Measured properties

compound & method & melting point [°C] \\
\hline
MoBe12 & experiment & 1700 \\
K2Ti4O9 & experiment & 1114 \\
CuAlCl4 & experiment & 233 \\
NH4I & experiment & 551 \\